Experimental results

[measured] CuAlO2 (R-3m, delafossite, for Al-O): bond length = 1.912 Å
[measured] InAs (zincblende, for In-As): bond length = 2.61 Å